Laboratory data

- NiMn3O7(H2O)3 (ernienickelite, specific gravity; minor Mg and Co substitute for Ni): density (experimental) 3.8 g/cm³